Experimental results

| formula | saturation magnetisation [T], measured |
|---|---|
| LuFeO3 (orthoferrite (perovskite), weak net moment of canted antiferromagnet, 298 K) | 0.0119 |
| Fe (bcc, 293 K) | 2.158 |
| Fe0.513Co0.487 (50 wt% Co, saturation induction) | 2.46 |
| (MnO)0.176(MgO)0.38(Fe2O3)0.444 (ceramic, sintered sphere, extrapolated to infinite field, 77 K) | 0.351 |
| Sm0.58Tb0.42FeO3 (orthorhombically distorted perovskite) | 0.0106 |
| Ni0.732Fe0.118Cu0.131Mo0.019 (γ, 72 wt% Ni, 14 wt% Cu, 3 wt% Mo alloy) | 0.6 |
| Cu2MnAl (300 K) | 0.704 |
| Co60Fe20B20 (298 K) | 1.14 |